Reported measurements

- Ir (freezing point): melting point (measured) 2443 °C
- MoSi2 (tetragonal): melting point (measured) 2050 °C
- YF3 (YF3 type): melting point (measured) 1155 °C
- KPO3: melting point (measured) 823 °C
- Rh0.793Co0.207: melting point (measured) 1760 °C
- MoSi2 (tetragonal): melting point (measured) 1980 °C
- Cu2CoGeS4 (congruent): melting point (measured) 1031 °C
- Ca2SiO4 (α (hexagonal)): melting point (measured) 2130 °C
- Br2 (solid): melting point (measured) -7.5 °C
- Na3ScF6 (congruent): melting point (measured) 885 °C
- LiF (α): melting point (measured) 848 °C
- OsO4 (white): melting point (measured) 40.1 °C
- MnAl2O4 (spinel): melting point (measured) 1850 °C
- IF5: melting point (measured) 9.4 °C
- Na2Ca8Al6O18 (incongruent, to CaO and liquid): melting point (measured) 1508 °C
- PbSO4 (approximate): melting point (measured) 1087 °C